Values from experiment

- Cu (99.9+ purity, 298 K): thermal conductivity (experimental) 400 W/(m K)
- Fe (highest-purity specimen, 300 K): thermal conductivity (experimental) 80 W/(m K)